{"formula": "Ni0.2Ag0.8 (film, electrodeposited, supersaturated solid solution)", "source": "experimental", "microindentation hardness [kgf/mm²]": 200}
{"formula": "CuGaSe2 (I-42d, polycrystal, chalcopyrite)", "source": "experimental", "microindentation hardness [kgf/mm²]": 430}
{"formula": "Cr3Si (load 50 g)", "source": "experimental", "microindentation hardness [kgf/mm²]": 1005}
{"formula": "HfC (cubic)", "source": "experimental", "microindentation hardness [kgf/mm²]": 2913}